Measured properties

## HBO2 (III, orthorhombic)
Experimental results
density: 1.78 g/cm³

## Pu (β, monoclinic, phase stable 122 to 206 C)
Experimental results
density: 17.7 g/cm³

## Cu2MgSiS4 (X-ray density, orthorhombic)
Experimental results
density: 3.392 g/cm³

## SiS (288 K)
Experimental results
density: 1.853 g/cm³

## AgFe2S3 (Pmmn, argentopyrite, directly measured)
Experimental results
density: 4.25 g/cm³

## Ni
Experimental results
density: 8.913 g/cm³

## Fe2(SO4)2O(H2O)8 (hohmannite, measured specific gravity)
Experimental results
density: 2.255 g/cm³

## UO2 (given as specific gravity)
Experimental results
density: 10.87 g/cm³

## SiC (full (theoretical) density)
Experimental results
density: 3.21 g/cm³

## Pt0.697Ir0.303 (293 K)
Experimental results
density: 21.8 g/cm³

## SiO2 (quartz, approximate value)
Experimental results
density: 2.65 g/cm³

## CsZnErSe3 (orthorhombic, calculated from lattice parameters, 153 K)
Experimental results
density: 5.66 g/cm³

## TiO2 (given as specific gravity)
Experimental results
density: 4.24 g/cm³

## AgErTe2 (tetragonal, AgGdTe2 type)
Experimental results
density: 7.6 g/cm³

## K2TiF6 (relative density)
Experimental results
density: 3.012 g/cm³

## NH4Cl (solid, 210 K)
Experimental results
density: 1.5621 g/cm³

## NaCl (Fm-3m, rock salt, X-ray density, 300 K)
Experimental results
density: 2.164 g/cm³

## FeSe2 (ferroselite)
Experimental results
density: 7.21 g/cm³

## (Li(NH3)4)4Sn4(NH3)4 (C2/c)
Experimental results
density: 1.625 g/cm³

## (NH4)2SO4 (orthorhombic)
Experimental results
density: 1.769 g/cm³

## Ca (given as specific gravity, 293 K)
Experimental results
density: 1.55 g/cm³

## ZrB2 (hexagonal)
Experimental results
density: 6.085 g/cm³

## TeO2 (Pbca, tellurite, from unit cell)
Experimental results
density: 5.749 g/cm³

## Bi2Mn4O10 (Pbam)
Experimental results
density: 7.33 g/cm³

## YSi
Experimental results
density: 4.53 g/cm³

## Hf (P63/mmc, α, hcp)
Experimental results
density: 13.245 g/cm³

## LiTaO3 (293 K)
Experimental results
density: 7.451 g/cm³

## Ag1.5Cu0.5Se (Fm-3m, fcc, 523 K)
Experimental results
density: 7.95 g/cm³

## Pr (α, hexagonal, 293 K)
Experimental results
density: 6.773 g/cm³

## Ga2O3 (α)
Experimental results
density: 6.46 g/cm³

## Ni2FeS4 (violarite)
Experimental results
density: 4.8 g/cm³

## K2Mg(SO4)2(H2O)6 (P21/c, picromerite, calculated from X-ray cell)
Experimental results
density: 2.039 g/cm³